Laboratory data

When Co2VGa (Fm-3m, L2_1) is measured, the Curie temperature is 349 K.
Researchers measured TmMn2 (P63/mmc, hexagonal Laves C14) and found that its Curie temperature is 12 K.
When Ni0.779Mn0.221 (polycrystal, disordered, quenched from 1000 C) is measured, the Curie temperature is 250 K.
When MnAs (B8) is measured, the Curie temperature is 318 K.
When La0.7Sr0.3MnO3 (rhombohedrally distorted perovskite) is measured, the Curie temperature is 390 K.
When PrFe4As12 (Im-3, filled skutterudite, complex ferromagnetic order) is measured, the Curie temperature is 18 K.
When Ni0.80Co0.20 is measured, the Curie temperature is 870 K.
When Mn5Ge3 (P63/mcm, D8_8 hexagonal) is measured, the Curie temperature is 296 K.
Researchers measured UB2C (polycrystal, β, rhombohedral, approximate; sample has ~10% UBC impurity) and found that its Curie temperature is 75 K.
Researchers measured ErNi2B2C (onset of weak ferromagnetism, coexisting with superconductivity) and found that its Curie temperature is 2.3 K.
Researchers measured LaFe11.7Si1.3 and found that its Curie temperature is 180 K.
Researchers measured EuB6 and found that its Curie temperature is 12.5 K.
When Pd0.97Gd0.03 is measured, the Curie temperature is 2.2 K.
When Ca2FeMoO6 (double perovskite) is measured, the Curie temperature is 345 K.
Researchers measured (Fe0.65Ni0.35)75P16B6Al3 (amorphous) and found that its Curie temperature is 576 K.
Researchers measured Fe0.8471Co0.1529 and found that its Curie temperature is 1203 K.
When La0.67Sr0.33MnO3 (film) is measured, the Curie temperature is 360 K.
Researchers measured Ni83.23P16.77 (amorphous, electrodeposited; ferromagnetic Tc from method of thermodynamic parameters) and found that its Curie temperature is 75 K.
When Co64V15Al21 (Fm-3m, L2_1 parent phase, nominal composition, matrix phase with Co-rich precipitates) is measured, the Curie temperature is 210 K.
Researchers measured MnAs (first-order transition) and found that its Curie temperature is 317 K.
Researchers measured LaFe11.2Si1.8 (Fm-3c, NaZn13 type) and found that its Curie temperature is 216 K.
When La0.8Sr0.2MnO3 (perovskite) is measured, the Curie temperature is 325 K.
When Sr1.76La0.16Ba0.08FeMoO6 (I4/m, polycrystal, tetragonal double perovskite) is measured, the Curie temperature is 416 K.
When Cu2MnAl (approximate) is measured, the Curie temperature is 583 K.